{"formula": "Li2Si2O5 (amorphous)", "source": "measured", "density [g/cm³]": 2.347}
{"formula": "Cu3(OH)2(CO3)2 (azurite, given as specific gravity)", "source": "measured", "density [g/cm³]": 3.83}